The forbidden gap is 3.8 eV for RbWTaO6 and 1.55 eV for Rb2Hg6S7.